Laboratory data

| compound | melting point [K], lab-measured |
|---|---|
| Al (cubic) | 933.5 |
| BN | 3275 |
| V3Ge | 2193 |
| Rb3LaI6 | 856 |
| V3B2 (tetragonal) | 2338 |
| VSi2 | 1950 |
| NaOH(H2O) | 337 |
| BaWO4 | 1833 |